compound & method & unit cell \\
\hline
Os (hcp, 298 K) & experiment & a = 2.73 Å, c = 4.31 Å \\
Al2DyGe2 (P4/mbm, Mo2FeB2 type) & experiment & a = 7.019 Å, c = 4.291 Å \\